S (300 K) | measured | thermal conductivity 0.269 W/(m K)
ZrSiO4 (ceramic, zircon, sintered, 5-15% porosity, 1273 K) | measured | thermal conductivity 3.3 W/(m K)
Ni (polycrystal, fcc, 99.97% min purity commercial nickel, 144 K) | measured | thermal conductivity 108 W/(m K)
Pt (recommended values, high purity, RRR about 1000, 150 K) | measured | thermal conductivity 74 W/(m K)
C (amorphous, 1000 K) | measured | thermal conductivity 2.46 W/(m K)
Ge (n-type doped, substrate measured beneath Ge:Mn film, 300 K) | measured | thermal conductivity 60.6 W/(m K)
Ag (99.9% pure, 273 K) | measured | thermal conductivity 410 W/(m K)
Au (Fm-3m, fcc, 293 K) | measured | thermal conductivity 297 W/(m K)
Zr0.5Hf0.5CoSb0.8Sn0.2 (half-Heusler, p-type, 1000 K) | measured | thermal conductivity 3.6 W/(m K)
C (diamond, natural) | measured | thermal conductivity 2000 W/(m K)
TiC (cubic, 293 K) | measured | thermal conductivity 24.28 W/(m K)
TiO2 | measured | thermal conductivity 4.2 W/(m K)